Measured properties

Researchers measured ZnO (P63mc, wurtzite, A1) and found that its zone-centre TO phonon is 385 cm⁻¹.
Researchers measured InSb (approximate, fundamental lattice resonance, 298 K) and found that its zone-centre TO phonon is 180 cm⁻¹.
Researchers measured KCl (Fm-3m, NaCl structure) and found that its zone-centre TO phonon is 151 cm⁻¹.
Researchers measured CsBr (Pm-3m, CsCl type) and found that its zone-centre TO phonon is 75 cm⁻¹.
Researchers measured GaAs (semi-insulating, average of two reflectance measurements, 298 K) and found that its zone-centre TO phonon is 268.7 cm⁻¹.
Researchers measured ZnTe (F-43m, sphalerite) and found that its zone-centre TO phonon is 177 cm⁻¹.
When ZnO (P63mc, wurtzite, E1, bulk) is measured, the zone-centre TO phonon is 413 cm⁻¹.
When Si (diamond, B-doped (100) substrate) is measured, the zone-centre TO phonon is 520 cm⁻¹.
When Si (approximate, Γ-point optical phonon) is measured, the zone-centre TO phonon is 520 cm⁻¹.
When RbI is measured, the zone-centre TO phonon is 77 cm⁻¹.
When SrO is measured, the zone-centre TO phonon is 229 cm⁻¹.
Researchers measured ZnO (P63mc, wurtzite, A1, 298 K) and found that its zone-centre TO phonon is 382 cm⁻¹.
When GaAs (from oscillator fit to reflectivity) is measured, the zone-centre TO phonon is 268.7 cm⁻¹.
Researchers measured NaI (low temperature) and found that its zone-centre TO phonon is 124 cm⁻¹.
Researchers measured ZnO (P63mc, ceramic, wurtzite, A1, Mn-doped (1% and higher), 298 K) and found that its zone-centre TO phonon is 378.7 cm⁻¹.
Researchers measured PbSe and found that its zone-centre TO phonon is 40 cm⁻¹.
Researchers measured CuI (ZnS structure) and found that its zone-centre TO phonon is 124 cm⁻¹.
When InAs is measured, the zone-centre TO phonon is 210 cm⁻¹.
When GaAs (semi-insulating, Cr-compensated, 298 K) is measured, the zone-centre TO phonon is 272 cm⁻¹.
When CdS (P63mc, wurtzite, A1) is measured, the zone-centre TO phonon is 241 cm⁻¹.
Researchers measured PbS (cubic) and found that its zone-centre TO phonon is 65 cm⁻¹.
Researchers measured Mg0.60Zn0.40O (film, cubic, higher-frequency, stronger of two TO modes) and found that its zone-centre TO phonon is 447 cm⁻¹.
Researchers measured KBr (Fm-3m, film, NaCl structure, 90 K) and found that its zone-centre TO phonon is 122 cm⁻¹.
Researchers measured CdS (P63mc, wurtzite, A1, 77 K) and found that its zone-centre TO phonon is 228 cm⁻¹.
Researchers measured GaAs (cubic, 298 K) and found that its zone-centre TO phonon is 268.3 cm⁻¹.
Researchers measured ZnO (carriers below 1e16 cm-3, 298 K) and found that its zone-centre TO phonon is 414 cm⁻¹.
Researchers measured RbCl and found that its zone-centre TO phonon is 116 cm⁻¹.